compound	saturation moment per atom (measured) [μB]
Co64V15Si5Al16 (parent, spontaneous magnetization, 6 K)	0.32